Laboratory data

## Fe0.5Mn0.5 (Fm-3m, γ (fcc), approximate, bulk)
Measured results
Néel temperature: 230 °C

## MnAu2 (in weak fields)
Measured results
Néel temperature: 90 °C

## Fe2O3
Measured results
Néel temperature: 680 °C

## Dy
Measured results
Néel temperature: -97 °C